## SrCu(Si2O5)2 (at 589 nm, middle principal value)
Experimental results
refractive index: 1.6